Measured properties

compound	standard entropy (lab-measured) [J/(mol K)]
MnO2 (Braunstein, 298 K)	53
CaCO3 (aragonite, 298 K)	89
UO3(H2O)2 (powder, 298.15 K)	189
HgBr2 (298 K)	172
MgCO3 (magnesite, 298 K)	66
MgCl2 (298 K)	90
P (white, cubic, 298 K)	41
NaOH (298.15 K)	64
Al2SiO5 (Pnma, sillimanite, 298 K)	96
MgI2 (hexagonal, 298 K)	130
MgAl2O4 (spinel, 298.15 K)	79
H2SiO3 (298.15 K)	130
CuO (298.15 K)	43
Li2O (298 K)	38
Ca3(PO4)2 (298 K)	236
ICl3 (298 K)	167
ZnSO4(H2O)7 (orthorhombic)	389
SiO2 (tridymite, 298 K)	43
HgSO4 (orthorhombic)	136
CdCl2(H2O)2.5 (298.15 K)	227
KAl3Si3O10(OH)2 (298.15 K)	306
Ce (Fm-3m, γ, fcc, 298 K)	72
AgBr (cubic, 298 K)	107
Al (298.15 K)	28